{"formula": "Na (zero-temperature value, extrapolated from 4 K, elastic)", "source": "measured", "Debye temperature [K]": 147.43}
{"formula": "Mg (calorimetric)", "source": "measured", "Debye temperature [K]": 403}
{"formula": "Fe2.55Mn0.45Al2Si3O12 (Ia-3d, garnet, Hill average from single-crystal elastic constants, elastic, 298 K)", "source": "measured", "Debye temperature [K]": 737.6}
{"formula": "Gd (fit where heat capacity is half the Dulong-Petit value, calorimetric)", "source": "measured", "Debye temperature [K]": 152}
{"formula": "La (high-temperature value, from half the Debye temperature up to it, calorimetric)", "source": "measured", "Debye temperature [K]": 132}
{"formula": "InSb (limit T to 0 K, calorimetric)", "source": "measured", "Debye temperature [K]": 206}
{"formula": "Cd (high-temperature value, T > theta/5, calorimetric)", "source": "measured", "Debye temperature [K]": 165}
{"formula": "CsAl(SO4)2(H2O)12 (counted per ion, not per atom, elastic)", "source": "measured", "Debye temperature [K]": 137}
{"formula": "Ti (low-temperature limit, calorimetric)", "source": "measured", "Debye temperature [K]": 420}
{"formula": "Bi2Se3 (0 K)", "source": "measured", "Debye temperature [K]": 182}
{"formula": "Al2O3 (R-3c, α-Al2O3, Hill average of single-crystal constants, elastic, 300 K)", "source": "measured", "Debye temperature [K]": 1024.8}
{"formula": "LaPt2", "source": "measured", "Debye temperature [K]": 236}
{"formula": "Al (from room-temperature elastic constants, elastic, 298 K)", "source": "measured", "Debye temperature [K]": 405}
{"formula": "Co (P63/mmc, hcp, calorimetric, 298 K)", "source": "measured", "Debye temperature [K]": 386}
{"formula": "Sn (I41/amd, white, Debye fit to heat capacity where Cv is about half the Dulong-Petit value, calorimetric)", "source": "measured", "Debye temperature [K]": 170}
{"formula": "Al (elastic)", "source": "measured", "Debye temperature [K]": 438}
{"formula": "Mn0.79V0.23O (Fm-3m, NaCl type, defective oxygen sublattice)", "source": "measured", "Debye temperature [K]": 412}
{"formula": "Cu (from heat capacity at T near the Debye temperature, calorimetric)", "source": "measured", "Debye temperature [K]": 315}
{"formula": "Ag (high-temperature harmonic value, from entropy corrected to fixed volume, calorimetric)", "source": "measured", "Debye temperature [K]": 211}
{"formula": "Co (P63/mmc, hcp, from specific heat between θ/2 and θ, calorimetric)", "source": "measured", "Debye temperature [K]": 380}
{"formula": "N (solid, low-temperature value)", "source": "measured", "Debye temperature [K]": 79}
{"formula": "RbBr (Fm-3m, NaCl structure, from Debye-Waller factors, diffraction, 298 K)", "source": "measured", "Debye temperature [K]": 135}
{"formula": "Ti", "source": "measured", "Debye temperature [K]": 415}
{"formula": "MoC0.5 (β, hexagonal, computed per mole of metal atoms only, calorimetric)", "source": "measured", "Debye temperature [K]": 531}